Ho (along c, 298 K) | lab-measured | resistivity 60.5 μΩ cm
Ga (along c, 273.15 K) | lab-measured | resistivity 48 μΩ cm